When ZnO (wurtzite, 300 K) is measured, the density is 5.7 g/cm³.
When CaLiAl2(AlBeSi2)O10(OH)2 (bityite) is measured, the density is 3 g/cm³.
Researchers measured KF (Fm-3m, NaCl type, 293 K) and found that its density is 2.48 g/cm³.
Researchers measured TiO2 (P42/mnm, rutile, printed as specific gravity) and found that its density is 4.2 g/cm³.
When Np (Im-3m, γ) is measured, the density is 18 g/cm³.
Researchers measured Al (polycrystal, recrystallised wire, 298 K) and found that its density is 2.6993 g/cm³.
When P4S3 (orthorhombic, 290 K) is measured, the density is 2.03 g/cm³.
Researchers measured LiAl(PO4)F (amblygonite) and found that its density is 3.05 g/cm³.
When Mn11Ge8 (orthorhombic) is measured, the density is 7.39 g/cm³.
When Al2O3 (ceramic, 99.8% pure, zero porosity, 293 K) is measured, the density is 3.96 g/cm³.
When TlNO3 is measured, the density is 5.5 g/cm³.
When CdS (greenockite, specific gravity, 298 K) is measured, the density is 4.9 g/cm³.